Reported measurements

In the laboratory, VB2 (133 K) shows a resistivity of 3.5 μΩ cm.

According to lab measurements, WSi2 (film, interconnect layer) has a resistivity of 70 μΩ cm.